Laboratory data

Na3PO4 was studied experimentally, and its formation enthalpy equals -452.4 kcal/mol.